{"formula": "TiN (printed as conductivity, 298 K)", "source": "experimental", "resistivity [μΩ cm]": 25}
{"formula": "Al (ideal part, residual resistivity excluded, 273 K)", "source": "experimental", "resistivity [μΩ cm]": 2.5}
{"formula": "Pb (polycrystal, 100 K)", "source": "experimental", "resistivity [μΩ cm]": 6.4}
{"formula": "HfC", "source": "experimental", "resistivity [μΩ cm]": 45}
{"formula": "Ni (273 K)", "source": "experimental", "resistivity [μΩ cm]": 6.7}
{"formula": "Al0.8902Mg0.1098 (400 K)", "source": "experimental", "resistivity [μΩ cm]": 9.02}
{"formula": "Fe0.78B0.22 (amorphous)", "source": "experimental", "resistivity [μΩ cm]": 199}
{"formula": "U (Cmcm, polycrystal, α, high purity, approximate, 298 K)", "source": "experimental", "resistivity [μΩ cm]": 30}